Reported measurements

According to lab measurements, BaF2 (cubic, 298 K) has an elastic constant C44 of 25.68 GPa.
In the laboratory, H2 (solid, 4.2 K) shows an elastic constant C44 of 0.11 GPa.
In the laboratory, CsI (Pm-3m, CsCl type, 298 K) shows an elastic constant C44 of 6.3 GPa.
According to lab measurements, Th (adiabatic, 298 K) has an elastic constant C44 of 47.8 GPa.
According to lab measurements, PbSe (298 K) has an elastic constant C44 of 15.9 GPa.
According to lab measurements, Ti0.27V0.73 (Im-3m, β (bcc)) has an elastic constant C44 of 41.48 GPa.
According to lab measurements, CaCO3 (R-3c, calcite, 298 K) has an elastic constant C44 of 32.74 GPa.
According to lab measurements, HgTe (F-43m, sphalerite, 300 K) has an elastic constant C44 of 21.23 GPa.
According to lab measurements, CaCO3 (aragonite) has an elastic constant C44 of 41.3 GPa.
According to lab measurements, UO2 (Fm-3m, fluorite) has an elastic constant C44 of 64 GPa.
In the laboratory, Ge (Fd-3m, diamond structure) shows an elastic constant C44 of 67.1 GPa.
According to lab measurements, MgO (periclase, 1473 K) has an elastic constant C44 of 138.6 GPa.